- Li (Im-3m, bcc, 298 K): elastic constant C11 (experimental) 13.5 GPa
- AlPO4 (berlinite, approximately constant field): elastic constant C11 (experimental) 67 GPa
- Al2O3: elastic constant C11 (experimental) 497 GPa
- Pd (Fm-3m, fcc, 298 K): elastic constant C11 (experimental) 227.1 GPa
- Ta (Im-3m, bcc): elastic constant C11 (experimental) 261 GPa
- C (P63/mmc, graphite, highly ordered pyrolytic graphite, in air, 298 K): elastic constant C11 (experimental) 1060 GPa
- Ti (hexagonal, 298 K): elastic constant C11 (experimental) 162 GPa
- NaBi(MoO4)2 (I41/a, scheelite type): elastic constant C11 (experimental) 106.74 GPa
- TlAl(SO4)2(H2O)12 (298 K): elastic constant C11 (experimental) 25.4 GPa
- ZnS (F-43m, zincblende, 298 K): elastic constant C11 (experimental) 98 GPa
- Fe (298 K): elastic constant C11 (experimental) 226 GPa
- CaO (lime, 298 K): elastic constant C11 (experimental) 220.5 GPa
- FeS2 (Pa-3, pyrite, 473 K): elastic constant C11 (experimental) 379.4 GPa
- InP (F-43m, zinc blende, 300 K): elastic constant C11 (experimental) 102.2 GPa
- Nb (663 K): elastic constant C11 (experimental) 231.05 GPa
- Ag (silver, 298 K): elastic constant C11 (experimental) 122 GPa
- KNbO3 (orthorhombic): elastic constant C11 (experimental) 226 GPa
- Al2SiO4F2 (topaz, 298 K): elastic constant C11 (experimental) 281 GPa
- CaO (Fm-3m, NaCl type, adiabatic, 298 K): elastic constant C11 (experimental) 223 GPa
- NH4LiSO4 (II, 285.15 K): elastic constant C11 (experimental) 41.61 GPa
- Ni (zero magnetic field, 298 K): elastic constant C11 (experimental) 247 GPa
- ZnSe (F-43m, zincblende): elastic constant C11 (experimental) 90.3 GPa
- KBr (Fm-3m, NaCl type, adiabatic, 298 K): elastic constant C11 (experimental) 34.68 GPa
- Sn (Fd-3m, α (diamond cubic)): elastic constant C11 (experimental) 69.1 GPa